Laboratory data

According to lab measurements, HoGa (Cmcm, CrB type) has a Curie temperature of 66 K.